Experiment gives YCo5 (P6/mmm, CaCu5 type) a unit cell of a = 4.928 Å, c = 3.992 Å.

Experiments find that V2O5 (powder) has a unit cell of a = 11.513 Å, b = 3.565 Å, c = 4.372 Å.

Experiment gives Rb2MoCl6 (Fm-3m, powder, K2PtCl6 type) a unit cell of a = 9.99 Å.

Experiment gives HoSF (P4/nmm, powder, α (PbFCl type)) a unit cell of a = 3.76 Å, c = 6.79 Å.

Experiments find that Ag2HgSI2 (orthorhombic) has a unit cell of a = 13.844 Å, b = 7.47 Å, c = 7.103 Å.

Experiments find that SrNH (rock-salt type (radical centres)) has a unit cell of a = 5.45 Å.

Experiments find that Nb0.9Tc0.1 (Im-3m, bcc) has a unit cell of a = 3.276 Å.

Experiments find that Al2O3 (rhombohedral) has a unit cell of a = 4.76 Å.

Experiments find that Li0.21Co0.79O (Fm-3m, NaCl type) has a unit cell of a = 4.174 Å.

Experiment gives TlNiF3 (cubic perovskite, after heat treatment under high pressure) a unit cell of a = 4.1 Å.

Experiment gives ErVB4 (YCrB4 type, 298 K) a unit cell of c = 3.46 Å.

Experiments find that SnNb3S6 (hexagonal, Sn-intercalated NbS2) has a unit cell of a = 5.778 Å.

Experiment gives Na (Im-3m, bcc, cubic phase at the 23 K martensitic transition) a unit cell of a = 4.23 Å.

Experiment gives GaAs0.55Sb0.45 (film) a unit cell of a = 5.88 Å.

Experiment gives Mn2F5 (powder, orthorhombic cell, Z = 8) a unit cell of a = 15.44 Å, b = 7.27 Å, c = 6.17 Å.

Experiments find that CrPO4 (β-CrPO4) has a unit cell of a = 5.171 Å, b = 7.757 Å, c = 6.118 Å.